In the laboratory, Fe2O3 (powder, γ, 2p3/2, one of two equal peaks, C 1s at 284.9 eV, sulfate-contaminated commercial pigment, for Fe) shows a core-level binding energy of 711.4 eV.
In the laboratory, FeS2O3 (Fe 3p, C 1s reference 285 eV, for Fe) shows a core-level binding energy of 56.4 eV.